Experimental results

Q: What linear thermal expansion coefficient has been measured for Ti5Si3 (P63/mcm, D8_8, along a, 300 K)?
A: 5.1 10⁻⁶/K.

Q: What linear thermal expansion coefficient has been measured for Ni (Fm-3m, fcc, 298 to 333 K)?
A: 13 10⁻⁶/K.

Task: give the experimental result for LaGe2 (below polymorphic transformation, 393 to 573 K).
Answer: linear thermal expansion coefficient 8 10⁻⁶/K

Task: give the experimental result for Pb (typical value, moderate temperatures).
Answer: linear thermal expansion coefficient 29 10⁻⁶/K

Task: give the experimental result for Ge (299 K).
Answer: linear thermal expansion coefficient 5.8 10⁻⁶/K

Q: What linear thermal expansion coefficient has been measured for Ir (1273 K)?
A: 7.8 10⁻⁶/K.

Q: What linear thermal expansion coefficient has been measured for PbS (Fm-3m, NaCl type, 300 K)?
A: 20 10⁻⁶/K.

Q: What linear thermal expansion coefficient has been measured for HgTe (300 K)?
A: 4.8 10⁻⁶/K.

Q: What linear thermal expansion coefficient has been measured for Al2O3 (ceramic, 99.5% Al2O3, dense, 873 to 1073 K)?
A: 9 10⁻⁶/K.

Task: give the experimental result for Pt (1073 K).
Answer: linear thermal expansion coefficient 10 10⁻⁶/K

Q: What linear thermal expansion coefficient has been measured for Na5SmSi4O12 (along c, 293 to 801 K)?
A: 23 10⁻⁶/K.

Q: What linear thermal expansion coefficient has been measured for Ni (commercial purity, >99%, 296 K)?
A: 13 10⁻⁶/K.